Laboratory data

## Cu2HgSnS4 (tetragonal, from X-ray cell)
Lab-measured results
density: 5.7 g/cm³

## CuFe6(PO4)4(OH)8(H2O)4 (P-1, chalcosiderite, measured specific gravity)
Lab-measured results
density: 3.2 g/cm³

## K2SnCl6 (specific gravity)
Lab-measured results
density: 2.7 g/cm³

## Sm2PbSe4 (α, cubic, experimental)
Lab-measured results
density: 7.8 g/cm³

## VO0.85 (Fm-3m, NaCl type, 37.0% total lattice vacancies)
Lab-measured results
density: 5.7 g/cm³

## PbS (galena, specific gravity of mineral)
Lab-measured results
density: 7.6 g/cm³

## Si (p+ doped, about 1e20 per cm3)
Lab-measured results
density: 2.3 g/cm³

## Be (hexagonal)
Lab-measured results
density: 1.8 g/cm³